Reported measurements

Mn (specific gravity relative to water at 4 C) by measurement -> density 7.4 g/cm³
TbMn2O5 (Pbam) by measurement -> density 6.52 g/cm³
MgCl2 (given as specific gravity, 298 K) by measurement -> density 2.325 g/cm³
SbTaO4 (Pna21, stibiotantalite, calculated from X-ray cell) by measurement -> density 7.53 g/cm³
MnO2 (pyrolusite (β)) by measurement -> density 5.234 g/cm³
Cu (typical commercial-purity value) by measurement -> density 8.9 g/cm³
Tl (P63/mmc, α, hcp) by measurement -> density 11.84 g/cm³
Ag19Pb10Sb51S96 (roshchinite, orthorhombic, calculated from X-ray cell) by measurement -> density 5.263 g/cm³
Ca3Cr2Si3O12 (uvarovite (garnet)) by measurement -> density 3.9 g/cm³
Be (polycrystal, grades I-70-H and I-220-H, 298 K) by measurement -> density 1.85 g/cm³
Mg2B2O5 (whiskers, printed as relative density) by measurement -> density 2.91 g/cm³
CoTiO3 (rhombohedral, 298 K) by measurement -> density 5 g/cm³